The band gap of CuTe₂Cl is 1.2 eV. The accepted value for the band gap of Cu₂BaSnS₄ is about 1.95 eV. Cu₂BaGeS₄ is a semiconductor whose band gap is around 2.49 eV. For CuGaS₂, the band gap is 2.43 eV.